Values from experiment

NaCl (at 431 nm, halite) was studied experimentally, and its refractive index equals 1.5612.

As measured, C (Fd-3m, at 546.1 nm, diamond, natural type IIa) is found to have a refractive index of 2.4237.

Ca2SiO4 (P21/c, at 589 nm, larnite, least principal value) was studied experimentally, and its refractive index equals 1.707.

As measured, Na2SO4 (thenardite, single listed value) is found to have a refractive index of 1.477.

BaB2O4 (at 702 nm, along c) was studied experimentally, and its refractive index equals 1.5484.

Eu3Si2O7 (at 589 nm, greatest principal value) was studied experimentally, and its refractive index equals 1.835.

As measured, CeO2 (film, at 632.8 nm) is found to have a refractive index of 2.33.

As measured, TiO2 (film, at 546 nm, thermal film) is found to have a refractive index of 2.73.

MgCO3(H2O)3 (P21/c, at 589 nm, monoclinic, middle principal value) was studied experimentally, and its refractive index equals 1.501.

LiNbO3 (at 630 nm, in the basal plane) was studied experimentally, and its refractive index equals 2.2906.

As measured, PbTe (film, evaporated film, representative value) is found to have a refractive index of 5.1.

As measured, Zn2(UO2)6(SO4)3(OH)10(H2O)16 (at 589 nm, zinc-zippeite) is found to have a refractive index of 1.77.

MnSO4(H2O)2 (at 589 nm) was studied experimentally, and its refractive index equals 1.518.

KBF4 (at 589 nm, middle principal value) was studied experimentally, and its refractive index equals 1.3243.

As measured, BaSi2O5 (amorphous, at 589 nm, glass) is found to have a refractive index of 1.608.

As measured, Si (film) is found to have a refractive index of 3.85.

Ba2(AlO2)4(SiO2)6(H2O)8 (at 589 nm, edingtonite, least principal value) was studied experimentally, and its refractive index equals 1.541.

As measured, Ca2(SO4)2(H2O) (at 589 nm, bassanite, greatest principal value) is found to have a refractive index of 1.57.

BaSe (long-wavelength limit, n infinity) was studied experimentally, and its refractive index equals 2.146.

As measured, SrTiO3 (at 589 nm, synthetic crystal) is found to have a refractive index of 2.41.

Pb5(PO4)3Cl (at 589 nm, pyromorphite, along c) was studied experimentally, and its refractive index equals 2.0488.

Ge (average value) was studied experimentally, and its refractive index equals 4.

GaP (at 2000 nm, 300 K) was studied experimentally, and its refractive index equals 3.0379.

As measured, Si (in the infrared) is found to have a refractive index of 3.5.

As measured, AlF3 (film, coating material) is found to have a refractive index of 1.39.

As measured, ZnS (at 589.3 nm, tetrahedral cubic, 298 K) is found to have a refractive index of 2.3683.

As measured, Mg2SiO4 (forsterite, approximate mean index) is found to have a refractive index of 1.65.

ZrO2 (film, sol-gel dip coating, visible) was studied experimentally, and its refractive index equals 1.98.

As measured, Mg6Cr2(CO3)(OH)16(H2O)4 (P63/mmc, at 589 nm, barbertonite, along c) is found to have a refractive index of 1.529.

Ca2Mn(AsO4)2(H2O)2 (at 589 nm, brandtite, least principal value) was studied experimentally, and its refractive index equals 1.709.

Zn0.84Mg0.16SO4(H2O)4 (at 589 nm, boyleite, least principal value) was studied experimentally, and its refractive index equals 1.522.

As measured, Ca3Al2(SiO4)3 (at 671 nm, grossular, natural mineral) is found to have a refractive index of 1.7399.